Fe0.879Si0.121 (polycrystal, Fe-6.5 wt% Si, rapidly quenched) | lab-measured | saturation magnetostriction 0.6 10⁻⁶
Y3Fe4.81Al0.19O12 (along [111], 77 K) | lab-measured | saturation magnetostriction -6.1 10⁻⁶
Fe83Ga17Tb0.05 (directionally solidified, [100]-oriented, along [100]) | lab-measured | saturation magnetostriction 310 10⁻⁶
Mn0.6Fe2.4O4 (spinel, along [100], 293 K) | lab-measured | saturation magnetostriction -5 10⁻⁶
Fe (along [100]) | lab-measured | saturation magnetostriction 20.3 10⁻⁶
Fe73.2Ga26.7C0.1 (value is (3/2) lambda100, rapidly cooled, along [100]) | lab-measured | saturation magnetostriction 450 10⁻⁶
Yb3Fe5O12 (Ia-3d, garnet, along [111], 1.5 K) | lab-measured | saturation magnetostriction -31 10⁻⁶
Fe3O4 (spinel) | lab-measured | saturation magnetostriction 41 10⁻⁶
Y3Fe4.3Sc0.7O12 (garnet, along [100], 77 K) | lab-measured | saturation magnetostriction 2.1 10⁻⁶
Fe85Si15 (amorphous, film, as-deposited, rf sputtered on glass) | lab-measured | saturation magnetostriction 14.6 10⁻⁶
Sm3Fe5O12 (garnet, along [111], 298 K) | lab-measured | saturation magnetostriction -8.5 10⁻⁶
Ni91.0Co0.4Al8.3 (polycrystal, 90 K) | lab-measured | saturation magnetostriction -14.5 10⁻⁶
Fe3O4 (magnetite, along [111], 290 K) | lab-measured | saturation magnetostriction 78 10⁻⁶
Ni0.5Zn0.5Fe2O4 | lab-measured | saturation magnetostriction -9 10⁻⁶
MgFe2O4 (polycrystal, non-oriented polycrystal, 298 K) | lab-measured | saturation magnetostriction -6 10⁻⁶
Tb0.67Dy0.33 (P63/mmc, hcp, under 8.1 MPa axial prestress, along b, 77 K) | lab-measured | saturation magnetostriction 5750 10⁻⁶
Co0.8Fe2.1O4 (along [111], 298 K) | lab-measured | saturation magnetostriction 45 10⁻⁶
Fe2.39Ti0.61O4 (titanomagnetite, spinel, along [111], 298 K) | lab-measured | saturation magnetostriction 95.4 10⁻⁶
Fe3O4 (magnetite, approximate mean over temperature range, along [111], 120 to 298 K) | lab-measured | saturation magnetostriction 80 10⁻⁶
Fe3O4 (along [111], 293 K) | lab-measured | saturation magnetostriction 78 10⁻⁶
Fe80B20 (amorphous, melt-quenched ribbon, 298 K) | lab-measured | saturation magnetostriction 31.9 10⁻⁶
Li0.5Al0.35Fe2.15O4 (spinel, along [100]) | lab-measured | saturation magnetostriction -19.1 10⁻⁶
Co (polycrystal, approximate value, 298 K) | lab-measured | saturation magnetostriction -62 10⁻⁶
Ni0.8Fe2.2O4 (cubic, along [100]) | lab-measured | saturation magnetostriction -36 10⁻⁶
Fe0.413Co0.587 (polycrystal, at 900 Oe) | lab-measured | saturation magnetostriction 68 10⁻⁶
Mn0.95Fe2.05O4 (spinel, along [100], 298 K) | lab-measured | saturation magnetostriction -22 10⁻⁶
Y3Fe4.8Ga0.2O12 (along [111], 300 K) | lab-measured | saturation magnetostriction -2.1 10⁻⁶
Fe72Cr8P13C7 (amorphous) | lab-measured | saturation magnetostriction 10 10⁻⁶
Ni83.3Co0.8Mn13.7 (polycrystal, slowly cooled, ordered, 90 K) | lab-measured | saturation magnetostriction -7.6 10⁻⁶
Tm3Fe5O12 (garnet, along [100], 298 K) | lab-measured | saturation magnetostriction 1.4 10⁻⁶
Fe3O4 (Fd-3m, spinel, 298 K) | lab-measured | saturation magnetostriction 40 10⁻⁶
Y3Fe5O12 (Ia-3d, polycrystal, garnet) | lab-measured | saturation magnetostriction -2 10⁻⁶